{"formula": "FeSO4F", "source": "measured", "unit cell": "b = 7.075 Å, c = 7.312 Å"}
{"formula": "TlTlF4 (TlAlF4-related, Pb2_1a setting)", "source": "measured", "unit cell": "a = 8.228 Å, b = 8.348 Å, c = 6.262 Å"}
{"formula": "Dy2O2Bi (I4/mmm, powder, ThCr2Si2 type, excess O incorporated, nominal Dy2O2Bi + 0.5 CaO)", "source": "measured", "unit cell": "a = 3.879 Å, c = 13.299 Å"}
{"formula": "FePt (P4/mmm, L1_0)", "source": "measured", "unit cell": "a = 3.84 Å, c = 3.71 Å"}
{"formula": "CuZn (β-brass)", "source": "measured", "unit cell": "a = 2.94 Å"}
{"formula": "TmB100", "source": "measured", "unit cell": "a = 23.433 Å"}
{"formula": "Nb3Al (Pm-3n, film, A15, reacted Nb/Al multilayer, probably slightly Al-deficient, 298 K)", "source": "measured", "unit cell": "a = 5.184 Å"}
{"formula": "Na12Al12Si12O48(H2O)27 (Fm-3c, zeolite A, true cell, hydrated)", "source": "measured", "unit cell": "a = 24.64 Å"}
{"formula": "Dy6Si2.5S14 (Dy6Ge2.5S14 type)", "source": "measured", "unit cell": "a = 9.75 Å, c = 5.7 Å"}
{"formula": "CuAl2O4 (Fd-3m, spinel)", "source": "measured", "unit cell": "a = 8.07 Å"}
{"formula": "CoNa3P3O10(H2O)12", "source": "measured", "unit cell": "a = 15.06 Å, b = 9.238 Å, c = 14.7 Å"}
{"formula": "Cd10(AsO4)6Cl2 (apatite)", "source": "measured", "unit cell": "c = 6.53 Å"}
{"formula": "TiAl3 (I4/mmm)", "source": "measured", "unit cell": "a = 3.846 Å, c = 8.607 Å"}
{"formula": "Tb (α' (α'Dy type), phase stable below -53 C)", "source": "measured", "unit cell": "a = 3.605 Å, b = 6.244 Å, c = 5.706 Å"}
{"formula": "TaC0.83 (Fm-3m, B1 (NaCl type))", "source": "measured", "unit cell": "a = 4.43 Å"}
{"formula": "Ga2Nd (P6/mmm, AlB2 type)", "source": "measured", "unit cell": "a = 4.27 Å, c = 4.27 Å"}
{"formula": "GdI3 (R-3, BiI3 type)", "source": "measured", "unit cell": "a = 7.539 Å, c = 20.83 Å"}
{"formula": "Ca2(Al2SiO6)(OH)2 (I-43m, bicchulite)", "source": "measured", "unit cell": "a = 8.825 Å"}
{"formula": "TmFe0.75Mo0.25O3 (orthorhombic)", "source": "measured", "unit cell": "a = 5.265 Å, b = 5.579 Å, c = 7.583 Å"}
{"formula": "Cu2SnS3 (monoclinic)", "source": "measured", "unit cell": "a = 6.653 Å"}
{"formula": "Pt3Si (β, CFe3 type)", "source": "measured", "unit cell": "a = 5.579 Å, b = 5.52 Å, c = 7.697 Å"}
{"formula": "C (graphite, pyrolytic graphite, 300 K)", "source": "measured", "unit cell": "a = 2.461 Å, c = 6.708 Å"}
{"formula": "MoO3(H2O) (yellow monoclinic)", "source": "measured", "unit cell": "a = 7.55 Å, b = 10.69 Å, c = 7.28 Å"}
{"formula": "TaAl3 (I4/mmm, D0_22 type)", "source": "measured", "unit cell": "c = 8.553 Å"}
{"formula": "NaAl2(AlSi3O10)(OH)2 (paragonite-2M1)", "source": "measured", "unit cell": "a = 5.128 Å, b = 8.898 Å, c = 19.278 Å"}
{"formula": "MnS (F-43m, sphalerite, 298 K)", "source": "measured", "unit cell": "a = 5.611 Å"}
{"formula": "CuBr (γ, cubic)", "source": "measured", "unit cell": "a = 5.69 Å"}
{"formula": "Sr2Y2.67Sn3S12 (hexagonal)", "source": "measured", "unit cell": "a = 11.6 Å, c = 3.948 Å"}
{"formula": "NaEr(SO4)2(H2O) (powder, hexagonal)", "source": "measured", "unit cell": "a = 6.81 Å"}
{"formula": "Bi2Sr2CuO6 (orthorhombic)", "source": "measured", "unit cell": "a = 5.36 Å, b = 5.37 Å, c = 24.62 Å"}
{"formula": "LiCrTiO4 (Fd-3m, powder, spinel, 298 K)", "source": "measured", "unit cell": "a = 8.314 Å"}
{"formula": "W2P (hexagonal)", "source": "measured", "unit cell": "a = 6.191 Å, c = 6.794 Å"}